Experimental results

formula & method & saturation magnetisation [T] \\
\hline
BaFe18O27 (P63/mmc, W-type, 293 K) & experiment & 0.522 \\
Eu2ErGa0.7Fe4.3O12 (film, garnet, [100] oriented bubble film) & experiment & 0.0196 \\
Y3Fe5O12 (garnet, 295 K) & experiment & 0.1812 \\
Fe0.512Ni0.488 (50 wt% Ni, annealed) & experiment & 1.55 \\
GdFeO3 (orthorhombic distorted perovskite, weak ferromagnetism of canted antiferromagnet, along c) & experiment & 0.0094 \\
CrO2 (rutile type, 293 K) & experiment & 0.647 \\
Ba2Co2Fe12O22 (Y-type hexagonal ferrite, 293 K) & experiment & 0.232 \\
Gd0.15Ni0.85 (amorphous, 77 K) & experiment & 0.05 \\
Fe0.717Al0.283 & experiment & 0.804 \\
Ba2Co2Fe12O22 (Y-type, 298 K) & experiment & 0.23 \\
Ni3Mn (atomically ordered, absolute saturation, 0 K) & experiment & 1.09 \\
Ni & experiment & 0.615 \\
Fe67Co18B14Si1 (amorphous) & experiment & 1.75 \\
Gd0.1Co0.9 (amorphous, film) & experiment & 0.804 \\
Fe2O3 (α, haematite, weak ferromagnetism from spin canting, above Morin transition) & experiment & 0.00276 \\
BiFeO3 (R3c, film, rhombohedral R3c, weak ferromagnetism, maximum field 30 kOe, substrate contribution subtracted, 298 K) & experiment & 0.0149 \\
Fe (0 K) & experiment & 2.12 \\
EuO (0 K) & experiment & 2.4 \\
Fe (extrapolated to 0 K, 0 K) & experiment & 2.202 \\
Y3Fe5O12 (garnet, 0 K) & experiment & 0.2459 \\
Co90Fe10 (film, 20 Å thick) & experiment & 1.94 \\
Mn0.62Ga0.38 (P4/mmm, film, L1_0, on Cr (001), 300 K) & experiment & 0.565 \\
CrO2 (P42/mnm, rutile) & experiment & 0.616 \\
Ni (fcc, bulk, 0 K) & experiment & 0.641 \\
Ni0.438Fe0.562 (45 wt% Ni permalloy, 298 K) & experiment & 1.6 \\
Co0.8Cr0.2 (P63/mmc, hcp, 293 K) & experiment & 0.377 \\
NiFe2O4 (0 K) & experiment & 0.415 \\
Co0.9Fe0.1 (bulk alloy, saturation flux density Bs) & experiment & 1.9 \\
MgFe2O4 (Fd-3m, spinel) & experiment & 0.25 \\
Fe23B6 (Fm-3m, Cr23C6 type, 298 K) & experiment & 1.7 \\
Ni0.14Zn0.14Fe2.70O4 (film, spinel, 0.8 um spin-spray film on glass) & experiment & 0.601 \\
Yb2Fe14B (295 K) & experiment & 1.2 \\